- Rb (0 K): Debye temperature (measured) 54 K
- RbI (calorimetric): Debye temperature (measured) 100 K
- YBa2Cu4O8 (effective value from heat capacity at room temperature, calorimetric, 298 K): Debye temperature (measured) 550 K
- LiCl (near 0 K, from T^3 law, calorimetric): Debye temperature (measured) 422 K
- HfMoNbTiZr (bcc): Debye temperature (measured) 263 K
- Os (hcp): Debye temperature (measured) 500 K
- InAs (calorimetric, 210 K): Debye temperature (measured) 301 K
- Os (limit T to 0 K, calorimetric): Debye temperature (measured) 467 K
- MgFeAlO4 (spinel): Debye temperature (measured) 500 K
- ZnTe (F-43m, zinc blende, calorimetric): Debye temperature (measured) 201 K
- ZnGeAs2 (I-42d, chalcopyrite): Debye temperature (measured) 310 K
- Al (Fm-3m, fcc): Debye temperature (measured) 423 K
- Pb: Debye temperature (measured) 94 K
- NaCl (Fm-3m, NaCl structure, from elastic constants, zero pressure, elastic): Debye temperature (measured) 306.1 K
- Zr (α (hcp)): Debye temperature (measured) 291 K
- CdIn2S4 (effective value from heat capacity at this temperature, calorimetric, 140 K): Debye temperature (measured) 415 K
- KCl (low-temperature value): Debye temperature (measured) 230 K
- U (low-temperature limit): Debye temperature (measured) 222 K
- KF (low-temperature limit, near 0 K, calorimetric): Debye temperature (measured) 336 K
- NaCl (Fm-3m, rock salt, Hill average of measured single-crystal constants, elastic, 300 K): Debye temperature (measured) 306.1 K
- Ba8Cu4.5Si41.5 (clathrate type-I, from fit to thermal expansion): Debye temperature (measured) 287 K
- Gd (P63/mmc, hcp): Debye temperature (measured) 170 K
- NaCl (calorimetric): Debye temperature (measured) 281 K
- MoC0.5B0.5 (orthorhombic, computed per mole of metal atoms only, calorimetric): Debye temperature (measured) 536 K